Sr3S(GeOS3) (orthorhombic) by measurement -> unit cell a = 11.825 Å, b = 5.982 Å, c = 11.663 Å